formula	density (measured) [g/cm³]
Na2ZrSi4O11 (vlasovite)	3
TiN (FCC)	5.4
La5B4N9 (orthorhombic)	6
KSCN (orthorhombic, 287 K)	1.9
Ti (heat-exchanger construction material)	4.5
TbN (cubic, theoretical density)	9.6
Sr (Fm-3m, fcc, 293 K)	2.6
Re5Si3	15
ZrC (face-centred cubic, theoretical density)	6.7
SiC (continuous fibre)	3.2
FeWO4 (monoclinic)	7.6
Sn (tetragonal, 293 K)	7.3
Ho3Fe5O12 (Ia-3d, garnet)	6.8
Nd(CO3)(OH) (P-62c, hydroxylbastnäsite)	4.9
Be3Al2(SiO3)6 (beryl, 298 K)	2.6
B4C (powder, X-ray density)	2.5